{"formula": "CdTe (cubic)", "source": "measured", "spin-orbit splitting of the valence band [eV]": 0.91}
{"formula": "CuInSe2 (I-42d, chalcopyrite, from observed A, B, C transitions via quasi-cubic model, 77 K)", "source": "measured", "spin-orbit splitting of the valence band [eV]": 0.23}